Reported measurements

formula, source, static permittivity
"BN (hexagonal, in the basal plane, 300 K)", experimental, 7.04
"Ba4.2Sm6.44Nd2.76Ti18O54 (ceramic, microwave frequency)", experimental, 85